Reported measurements

[lab-measured] GaSb (for Sb): activation energy of diffusion = 3.4 eV
[lab-measured] GaAs (low concentration limit, for Sn): activation energy of diffusion = 2.7 eV
[lab-measured] Si (for Sb, 1463 to 1678 K): activation energy of diffusion = 3.6 eV
[lab-measured] GaAs (rapid thermal processing, epitaxial layer with SiO2 cap, for S, 1223 to 1323 K): activation energy of diffusion = 2.2 eV
[lab-measured] Ta (for Fe, 2053 to 2330 K): activation energy of diffusion = 3.4 eV
[lab-measured] Ag2Hg3 (γ1, for Hg): activation energy of diffusion = 0.42 eV
[lab-measured] Fe (bcc, derived from earlier experimental data, for O): activation energy of diffusion = 0.98 eV
[lab-measured] InSb (for Te): activation energy of diffusion = 0.57 eV
[lab-measured] Si (for Ga, 1416 to 1666 K): activation energy of diffusion = 3.4 eV
[lab-measured] LuH0.06 (H migration during short-range ordering after quench, for H, 135 to 170 K): activation energy of diffusion = 0.43 eV
[lab-measured] Pd (Fm-3m, fcc, alpha phase, H/Pd = 0.02, for H, 570 to 700 K): activation energy of diffusion = 0.16 eV
[lab-measured] GaAs (for Fe): activation energy of diffusion = 2.6 eV
[lab-measured] Ti (α, for H, 883 to 1173 K): activation energy of diffusion = 0.64 eV
[lab-measured] Hf (P63/mmc, α (hcp), second of two values listed, for Hf): activation energy of diffusion = 3.6 eV
[lab-measured] Si (rapid thermal processing, from doped polysilicon layer, for As, along [100], 1323 to 1423 K): activation energy of diffusion = 4.2 eV
[lab-measured] Ni0.62Cr0.38 (fcc, for Cr, 1163 to 1633 K): activation energy of diffusion = 2.5 eV